Reported measurements

By experiment, one obtains for Si (cubic, 300 K) a thermal conductivity of 1.31 W/(cm K).
Measurements on TiSi2 (polycrystal, 1173 K) yield a thermal conductivity of 0.334 W/(cm K).
By experiment, one obtains for CaO (ceramic, 91% dense (8.75% porosity), 373.2 K) a thermal conductivity of 0.139 W/(cm K).
By experiment, one obtains for Nb (373 K) a thermal conductivity of 0.545 W/(cm K).